composition, source, activation energy of diffusion [eV]
"SiO2 (amorphous, for Au)", experimental, 3.7
"Te (for Te, in the basal plane)", experimental, 2.03
"Cu (bulk diffusion, for Co, 973 to 1073 K)", experimental, 2.19
"Si (intrinsic doping, wet O2 ambient, oxidation-enhanced, for B)", experimental, 3.02
"Fe (Fm-3m, γ, for H, 1495 to 1642 K)", experimental, 0.334
"Mg2SiO4 (olivine, O3 site, for O, 1745 to 2007 K)", experimental, 4.31
"UO2 (Fm-3m, fluorite, for O)", experimental, 2.6
Si (for C), experimental, 3.2
"InSb (surface vacancy-controlled, for Cu)", experimental, 1.08
"ZnSe (powder, 0.1 atm Zn vapor, for Zn, 993 to 1073 K)", experimental, 3.45
"NaCl (single-exponential fit, for Cl)", experimental, 2.12
"AgI (powder, α, pressed powder, for I, 418 to 813 K)", experimental, 0.7
"Ni (dilute solution, for Au, 1173 to 1373 K)", experimental, 2.82
"GaAs (for Co, 1073 to 1273 K)", experimental, 2.5
"Ge (electronically intrinsic, for As, 913 to 1193 K)", experimental, 2.71
"Si (neutral-defect contribution to intrinsic diffusivity, for As)", experimental, 3.44
"InP (furnace anneal, Zn vapor source, for Zn, 673 to 873 K)", experimental, 1.32
"Hf (P63/mmc, α (hcp), for Hf)", experimental, 3.61
"Si (interstitial, for Ag, 1297 to 1598 K)", experimental, 1.15
"GaAs (data scatter, for Cr)", experimental, 3.4
"SiO2 (amorphous, silica glass, molecular diffusion, from two measurements, for O2)", experimental, 1.172
"NbH0.70 (α', for H)", experimental, 0.16
"GaAs (low concentration limit, for Zn)", experimental, 3
"KBr (powder, Pb2+ diffusant, high-concentration limit, for Pb, 548 to 673 K)", experimental, 0.91
"Li2SO4 (face-centred cubic, for Rb, 863 to 1093 K)", experimental, 0.07545
"Si0.3Ge0.7 (for Ge, 963 to 1288 K)", experimental, 4.05
"Si (diffusivity regarded as a lower limit, for V, 873 to 1473 K)", experimental, 1.55
"Fe (Fm-3m, fcc, for Ni)", experimental, 2.7753
"Si (substitutional, for Au)", experimental, 2.04
"NaCl (for Cl, 793 to 1013 K)", experimental, 2.12
"Fe (α (bcc), for C, 300 to 320 K)", experimental, 0.85609
"Si (for Si, 1473 to 1673 K)", experimental, 4.77